compound, source, hole mobility [cm²/(V s)]
"PbTe (Fm-3m, rock salt, intrinsic, 300 K)", measured, 840
"RhSb3 (Im-3, 3.5e+18 carriers per cm³, skutterudite, p-type, 298 K)", measured, 8000